Measured properties

SrTiO3 (bulk) by measurement -> band gap 3.2 eV
InAs (cubic, direct) by measurement -> band gap 0.3 eV
AlP (cubic) by measurement -> band gap 2.4 eV
TiO2 (P42/mnm, rutile) by measurement -> band gap 3.1 eV
CsZnPrTe3 (orthorhombic, approximate) by measurement -> band gap 2.1 eV
CuInSe2 (chalcopyrite) by measurement -> band gap 1.0 eV
La2O3 by measurement -> band gap 5.9 eV
AgInS2 (approximate) by measurement -> band gap 1.9 eV
BaCu2S2 by measurement -> band gap 2.3 eV
SiC (P63mc, 2H, indirect, exciton energy gap (exciton binding energy not added), low temperature, optical absorption and luminescence) by measurement -> band gap 3.3 eV
InSb (direct, magnetoabsorption, 4 K) by measurement -> band gap 0.2 eV
Zn3V2TeO10 (monoclinic) by measurement -> band gap 3.0 eV